Some typical values of the energy gap are 2.0 eV for Ga0.25Al0.75As and 0.45 eV for PdPAs.